Sm2Ti2S2O5
Band gap: 2.0 eV

Co0.3333TiS2
Band gap: 0 eV